Experimental results

[experimental] (XeF6)2(GeF4): melting point = 98 °C
[experimental] Bi8PbO13 (incongruent): melting point = 695 °C
[experimental] CsFeF3: melting point = 708 °C
[experimental] LiClO4(H2O)3 (hexagonal): melting point = 95 °C
[experimental] TaF5: melting point = 96.8 °C
[experimental] PbBrCl: melting point = 450 °C
[experimental] PoCl4 (in chlorine atmosphere): melting point = 300 °C
[experimental] ScCl3 (layer lattice): melting point = 968 °C
[experimental] KAlSi3O8 (potassium feldspar): melting point = 1150 °C
[experimental] CrB: melting point = 2060 °C
[experimental] LiH (natural Li): melting point = 688 °C
[experimental] Te: melting point = 449.4 °C